Values from experiment

Sr(La0.5Ta0.5)O3 (Fm-3m, (NH4)3FeF6 type) was studied experimentally, and its unit cell equals a = 8.27 Å. As measured, AgAsS2 (smithite) is found to have a unit cell of a = 17.23 Å, b = 7.78 Å, c = 15.19 Å.